Reported measurements

Measurements on Cu (commercial-purity copper CW004A) yield a melting point of 1083 °C.

Measurements on AmI2 (P21/c, EuI2 type, approximate) yield a melting point of 700 °C.

By experiment, one obtains for Li (β bcc) a melting point of 180.7 °C.

By experiment, one obtains for Sc5Re24 a melting point of 2575 °C.

By experiment, one obtains for ZrCl4 (monoclinic) a melting point of 437 °C.

Measurements on YFeO3 (approximate) yield a melting point of 1700 °C.

By experiment, one obtains for Na2HPO4(H2O)12 a melting point of 35 °C.

By experiment, one obtains for Mn3O4 (in air) a melting point of 1564 °C.

Measurements on Na2B4O7 (α, congruent) yield a melting point of 742.5 °C.

By experiment, one obtains for Mg9Sr a melting point of 603 °C.

Measurements on LaLuO3 (perovskite) yield a melting point of 2120 °C.

By experiment, one obtains for B4C (approximate) a melting point of 2425 °C.

Measurements on Pt0.798Ir0.202 (solidus temperature) yield a melting point of 1808 °C.

Measurements on La2S3 (cubic) yield a melting point of 2127 °C.

Measurements on TiBr4 (β) yield a melting point of 38.25 °C.

By experiment, one obtains for CdSe (P63mc, hexagonal) a melting point of 1300 °C.